Values from experiment

composition & method & standard entropy [J/(mol K)] \\
\hline
PbO (298.15 K) & experiment & 68.7 \\
PuO2 (Fm-3m, fluorite, 298 K) & experiment & 66.13 \\
AsI3 (298 K) & experiment & 213 \\
Al2O3 (298 K) & experiment & 50.6 \\
CrF2 (298 K) & experiment & 87 \\
FeS (α, 298 K) & experiment & 60.29 \\
Mn (298 K) & experiment & 31.8 \\
Rb2CO3 (monoclinic, 298 K) & experiment & 181.3 \\
Sr(IO3)2 (298 K) & experiment & 234.3 \\
Li (Im-3m, bcc (A2), 298 K) & experiment & 28.03 \\
Sn (I41/amd, white, 298 K) & experiment & 51.6 \\
Cs2SeO4 (orthorhombic) & experiment & 218 \\
MgCl2 (trigonal) & experiment & 90 \\
PbSO4 (orthorhombic) & experiment & 149 \\
ReO3 (298 K) & experiment & 69.25 \\
CuTlSe (298 K) & experiment & 149.9 \\
Li2O (cubic, 298.15 K) & experiment & 37.6 \\
TlIO3 (298.15 K) & experiment & 176.6 \\
Re (hcp, 298 K) & experiment & 36.9 \\
Mg3Al(OH)8(CO3)0.5(H2O)2.5 (298 K) & experiment & 411 \\
Fe (298 K) & experiment & 27.17 \\
PdCl2 & experiment & 104.6 \\
In2Se3 (α, recommended mean of two calorimetric values, 298.15 K) & experiment & 203.1 \\
Sm2O3 (monoclinic, 298 K) & experiment & 151 \\
Ni3Sn (β', 298 K) & experiment & 131.4 \\
PbBr2 (orthorhombic) & experiment & 162 \\
ZnCl2 (tetragonal, 298 K) & experiment & 111.5 \\
Al(NH4)(SO4)2 (hexagonal, 298.15 K) & experiment & 216 \\
CuCl (298 K) & experiment & 87.4 \\
Gd2(WO4)3 (298 K) & experiment & 385 \\
Ca4Al2(NO2)2(OH)12(H2O)4 (AFm, 298 K) & experiment & 799 \\
CaMgSi2O6 (C2/c, diopside, 298.15 K) & experiment & 143.1 \\